Values from experiment

| composition | superconducting temperature [K], experimental |
|---|---|
| Hf0.5Zr0.5V2 (Laves phase) | 10.1 |
| Tl2Ba2CaCu2O8 (p-type, unspecified oxygen excess) | 110 |
| Mo2B | 5.85 |
| Os2Zr (C14) | 3 |
| Mo2C (possibly carbon-deficient) | 2.78 |
| Nb0.54N0.46 (nitrided wire) | 14.3 |
| Mo (film, thin film, approximate, depends on deposition temperature) | 5 |
| YNi2B2C (film, onset, c-axis oriented, annealed at 1050 C) | 15 |
| Na2CsC60 (powder, fcc, nominal composition, sample 2, 9% shielding fraction) | 14 |
| YBa2Cu3O7 (optimal oxygen content, O7-delta, about 0.2 holes per planar Cu) | 92 |
| TiO (approximate value) | 1 |
| Be0.957Re0.043 (Fd-3m, Be22Re type) | 9.62 |